Values from experiment

Ge (acceptor, ionization energy, for B) by measurement -> defect level above the valence band 10.47 meV
GaN (acceptor, approximate, thermal ionization at low densities, for Mg) by measurement -> defect level above the valence band 200 meV
GaP (acceptor, for C) by measurement -> defect level above the valence band 54.7 meV
GaN (film, optical ionization energy, approximate, for Mg-related defect complex) by measurement -> defect level above the valence band 550 meV
Si (acceptor, for In-C centre (In-X)) by measurement -> defect level above the valence band 111 meV
CdTe (acceptor, Al on Cd sites, tentative assignment, for Cd vacancy-2Al complex) by measurement -> defect level above the valence band 52.1 meV
InSb (acceptor, for Zn) by measurement -> defect level above the valence band 10 meV
C (Fd-3m, diamond, acceptor, activation energy, approximate, for B) by measurement -> defect level above the valence band 370 meV
Cu2ZnSnS4 (acceptor, (-/0), assignment by comparison with theory, for Cu on Zn antisite) by measurement -> defect level above the valence band 113 meV
Si (acceptor, for Au) by measurement -> defect level above the valence band 584 meV
Ge (acceptor, substitutional, for Al) by measurement -> defect level above the valence band 10.2 meV
CdTe (acceptor on Cd site, 1s3/2 ground state, for Au) by measurement -> defect level above the valence band 263 meV